Reported measurements

composition, source, ordered moment [μB]
ErNi2Si2 (for Er), measured, 6.4
"FePd3 (Pm-3m, Cu3Au type, ordered state, for Pd)", measured, 0.51
"Pr2CuO4 (T', low temperature, induced by Cu sublattice ordering, for Pr)", measured, 0.08
NpAs (for Np), measured, 2.5
"Fe4N (corner site, approximate, for Fe)", measured, 3
"DyBa2Cu3O7 (powder, for Dy)", measured, 6.8
"FePd3 (Pm-3m, Cu3Au type, for Fe)", measured, 2.9
"FeRh (Pm-3m, CsCl type, antiferromagnetic phase, for Fe)", measured, 3.3
"MnFe2O4 (Fd-3m, powder, spinel, mean over octahedral B site, mostly Fe, some Mn, for Fe, 4.2 K)", measured, 4.6
"DyAs (below magnetic ordering temperature, for Dy)", measured, 9.6
"Mn (I-43m, α, site III, low temperature, for Mn)", measured, 0.6
"CrAs (Pnma, polycrystal, MnP type, double-helical ordered state, for Cr)", measured, 1.7
"Fe4N (cubic metallic perovskite, corner Fe site, for Fe)", measured, 3
"NaFeGe2O6 (powder, monoclinic pyroxene, incommensurate helical model, not yet saturated, for Fe, 1.6 K)", measured, 2.5
"MnAl2O4 (Fd-3m, spinel, for Mn)", measured, 3.7
"Cr2Te3 (P-31c, powder, Cr(3) site, for Cr, along c, 4.2 K)", measured, 2.6
"CoO (NaCl type, low temperature, type 2 or complex structure, moment 27.4 deg from [001], for Co)", measured, 3.5
"UGeTe (for U, along c, 4 K)", measured, 1.5
La2CuO4 (for Cu), measured, 0.4
"Tb3Fe5O12 (Ia-3d, powder, garnet, for Tb, 283 K)", measured, 1.1
"Mn3Zn0.96N (R-3, polycrystal, M_NTE antiferromagnetic, trigonal, for Mn, 160 K)", measured, 2.7
"YCoFe3B (6i site, for Fe, 300 K)", measured, 1.3
"Mn3Zn0.96N (polycrystal, M_PTE antiferromagnetic, tetragonal, Mn II site, for Mn, 80 K)", measured, 1.4
"Mn4N (ε, corner site Mn I (0,0,0), for Mn, 300 K)", measured, 3.5
"UIn3 (approximate value, for U, 4.2 K)", measured, 1
"Cr2BeO4 (Pnma, Cr II site, for Cr, 4.2 K)", measured, 2.8
"Rb2FeF5 (for Fe, 0 K)", measured, 3.5
"Nd (hexagonal, for Nd, 4.2 K)", measured, 2
"Mn2SiO4 (Pnma, tephroite, O2 site, in applied magnetic field, for O, 20 K)", measured, 0.48
SrRu2O6 (for Ru), measured, 1.3
"Fe2O3 (α, for Fe)", measured, 4.9
"Ho (spiral component only, low-temperature conical phase, for Ho, in the basal plane)", measured, 9.5